composition & method & elastic constant C66 [GPa] \\
\hline
BaTiO3 (tetragonal 4mm) & experiment & 113 \\
Sn (tetragonal, 293 K) & experiment & 23 \\
NaAlSi3O8 (albite, treated as monoclinic, 298 K) & experiment & 32 \\
Mg2SiO4 (forsterite (olivine)) & experiment & 81 \\
H2O (hexagonal ice) & experiment & 3.6 \\